MgSO4(H2O)7 (epsomite, 298 K) by measurement -> standard entropy 372 J/(mol K)
MnO (Fm-3m, manganosite, 298 K) by measurement -> standard entropy 59.71 J/(mol K)
Al (298.15 K) by measurement -> standard entropy 28.35 J/(mol K)
Hg2I2 (tetragonal) by measurement -> standard entropy 235 J/(mol K)
CoFe2O4 (cubic, 298 K) by measurement -> standard entropy 142.7 J/(mol K)
Na (Im-3m, bcc (A2), 298 K) by measurement -> standard entropy 51.42 J/(mol K)
FeCO3 (298.15 K) by measurement -> standard entropy 92.88 J/(mol K)
Sn (β (white), 298.15 K) by measurement -> standard entropy 51.55 J/(mol K)
PCl5 by measurement -> standard entropy 167 J/(mol K)
Ca2Fe2O5 (298 K) by measurement -> standard entropy 189 J/(mol K)
Hg2Cl2 (298 K) by measurement -> standard entropy 193 J/(mol K)
CdS (P63mc, wurtzite, 298 K) by measurement -> standard entropy 71 J/(mol K)
SiO2 (tridymite, 298 K) by measurement -> standard entropy 43.93 J/(mol K)
HBO2 (orthorhombic) by measurement -> standard entropy 50.21 J/(mol K)
PbSiO3 (298 K) by measurement -> standard entropy 109.6 J/(mol K)
MgH2 (298 K) by measurement -> standard entropy 31.1 J/(mol K)